[measured] ZnO (P63mc, film, wurtzite, direct, polycrystalline film 258 nm thick, Tauc plot, 298 K): optical gap = 3.2 eV
[measured] ZnS (film, cubic, direct; Zn-rich film, substrate at 350 K, Tauc plot, 298 K): optical gap = 3.44 eV
[measured] MoO3 (film, CVD at 200 C, annealed at 500 C, optical absorption extrapolation): optical gap = 3.45 eV
[measured] SnO2 (film, doped with 2 wt% Sb): optical gap = 3.8 eV
[measured] Ta2O5 (optical absorption): optical gap = 4.2 eV
[measured] ZrSe3 (P21/m, ZrSe3 type): optical gap = 1.25 eV
[measured] Al2O3 (film, UV absorption edge, anodized film): optical gap = 6.8 eV
[measured] LiSrAlF6 (optical absorption edge): optical gap = 10.4 eV
[measured] Bi0.7Y0.3O1.5: optical gap = 3.0 eV
[measured] CdSe (film, direct, solution grown film, optical absorption): optical gap = 1.74 eV
[measured] V2O5 (film, direct allowed fit, spray pyrolysis at 673 K): optical gap = 2.05 eV
[measured] C (film, diamond-like amorphous carbon, pulsed laser-arc, deposited at 150 C, 25% sp3, partly graphitised): optical gap = 0.7 eV
[measured] EuSe (Fm-3m, cubic, 4f-5d transition, optical spectroscopy): optical gap = 1.78 eV
[measured] In2Te3 (β, absorption, 295 K): optical gap = 1.0 eV
[measured] Ge10As10Se80 (amorphous): optical gap = 1.63 eV
[measured] P (monolayer, black phosphorus (phosphorene), photoluminescence peak, on SiO2/Si, photoluminescence): optical gap = 1.75 eV
[measured] SbSI (light polarised parallel to spontaneous polarisation, optical absorption, along c): optical gap = 1.88 eV
[measured] CdIn2S4 (powder, microspheres made with thiourea): optical gap = 2.05 eV
[measured] CdTe (film, cubic, as-deposited, 100 ppm I in bath, optical absorption, 298 K): optical gap = 1.55 eV
[measured] Ag8GeS6 (α'', absorption edge, 293 K): optical gap = 1.48 eV
[measured] MnSi1.75 (direct): optical gap = 0.66 eV
[measured] ZnO (film, direct, undoped, UV-Vis Tauc plot): optical gap = 3.34 eV
[measured] Bi2O3 (powder, α, UV-visible absorption edge): optical gap = 2.8 eV
[measured] Zn2In2S5 (hexagonal, fundamental absorption edge, 300 K): optical gap = 2.5 eV